Researchers measured C (graphite, conductivity, approximate value, in the basal plane, 298 K) and found that its resistivity is 33.3 μΩ cm. Researchers measured Pt0.3110Ni0.6890 (polycrystal, annealed) and found that its resistivity is 37.4 μΩ cm. Researchers measured Pt0.823Ru0.177 and found that its resistivity is 43 μΩ cm. Researchers measured Cu0.903Zn0.097 (90 wt% Cu, 350 K) and found that its resistivity is 4.25 μΩ cm. When Sn (298 K) is measured, the resistivity is 12.2 μΩ cm. Researchers measured Pb (polycrystal, 500 K) and found that its resistivity is 38.3 μΩ cm. Researchers measured Al64Cu20Ru15Si1 (icosahedral quasicrystal, electrical conductivity, 298 K) and found that its resistivity is 2560 μΩ cm. When Sr2ScCo0.5Fe0.5PO3 (298 K) is measured, the resistivity is 6000 μΩ cm. Researchers measured Pd0.98H0.02 (α, electrical conductivity, in H2 at 1 atm, 513 K) and found that its resistivity is 19.6 μΩ cm. Researchers measured Al (residual resistivity subtracted, 295 K) and found that its resistivity is 2.74 μΩ cm. Researchers measured Pr (ideal pure strain-free limit, residual resistivity subtracted, 273 K) and found that its resistivity is 66 μΩ cm. Researchers measured Mg (in the basal plane) and found that its resistivity is 4.2 μΩ cm.